Reported measurements

Al2Si2O5(OH)4 (Cc, at 589 nm, nacrite, greatest principal value) | experimental | refractive index 1.563
C (diamond, type II, infrared window material) | experimental | refractive index 2.38
KAlSi3O8 (C2/m, at 589 nm, sanidine, greatest principal value) | experimental | refractive index 1.525
Ca2MgSi2O7 (P-421m, at 589 nm, åkermanite, synthetic, along c) | experimental | refractive index 1.641
MgF2 (film) | experimental | refractive index 1.4
SiO2 (amorphous, at 1083 nm, fused quartz) | experimental | refractive index 1.4497
CuO (at 589 nm, tenorite) | experimental | refractive index 2.63
Ca9B26O34(OH)24Cl4(H2O)13 (P21, at 589 nm, ruitenbergite, greatest principal value) | experimental | refractive index 1.565
LiTaO3 (at 633 nm, listed as n0) | experimental | refractive index 2.18
ZnSe (mid-infrared) | experimental | refractive index 2.4
LiMnPO4 (at 589 nm, middle principal value) | experimental | refractive index 1.668
MgAl2O4 (at 1000 nm, spinel, 298 K) | experimental | refractive index 1.704
La2S3 (at 589 nm, only one index listed) | experimental | refractive index 2.85
Al2O3 (at 83.5 nm) | experimental | refractive index 1.06
Ge (mid-range infrared, rounded) | experimental | refractive index 4
GaP (film, near-IR) | experimental | refractive index 2.94
Ir3Si5 (film, at 111.7 nm, polycrystalline film, at 11.10 eV) | experimental | refractive index 0.534
Si (infrared) | experimental | refractive index 3.4
Ag3AsS3 (R3c, at 589 nm, proustite, in the basal plane) | experimental | refractive index 3.08
Si (at 1370 nm) | experimental | refractive index 3.5007
Mn2SiO4 (at 589 nm, olivine, least principal value) | experimental | refractive index 1.759
SiO2 (at 589 nm, tridymite, orthorhombic, synthetic, middle principal value) | experimental | refractive index 1.47
BaF2 | experimental | refractive index 1.48
NaH2AsO4(H2O) (at 589 nm, orthorhombic, greatest principal value) | experimental | refractive index 1.5607